By experiment, one obtains for Cu2Mg a microindentation hardness of 435 kgf/mm².
By experiment, one obtains for V (polycrystal, iodide-refined from aluminothermal metal) a microindentation hardness of 90 kgf/mm².